Laboratory data

Al2O3 (ceramic, 273 to 1273 K) | measured | linear thermal expansion coefficient 7.7 10⁻⁶/K
LaNb0.9As0.1O4 (I41/a, scheelite, in dry Ar, 613 to 1273 K) | measured | linear thermal expansion coefficient 8.6 10⁻⁶/K
KN3 (tetragonal, along c, 298 K) | measured | linear thermal expansion coefficient 92.3 10⁻⁶/K
Na (300 K) | measured | linear thermal expansion coefficient 71.4 10⁻⁶/K
Cu (electrodeposited, sulfate bath, 293 to 473 K) | measured | linear thermal expansion coefficient 17.1 10⁻⁶/K
(NH4)2SO4 (mascagnite, along b, 298 K) | measured | linear thermal expansion coefficient 28.43 10⁻⁶/K
H2O (P63/mmc, ice Ih, 273 K) | measured | linear thermal expansion coefficient 52.7 10⁻⁶/K
Ca3Al2O6 (273 to 1073 K) | measured | linear thermal expansion coefficient 10 10⁻⁶/K
U (orthorhombic, along c, 298 K) | measured | linear thermal expansion coefficient 22.6 10⁻⁶/K
In (along c, 100 K) | measured | linear thermal expansion coefficient 18 10⁻⁶/K
YLiF4 (I41/a, Nd-doped laser crystal, in the basal plane, 273 to 523 K) | measured | linear thermal expansion coefficient 13 10⁻⁶/K
U (293 to 373 K) | measured | linear thermal expansion coefficient 14.9 10⁻⁶/K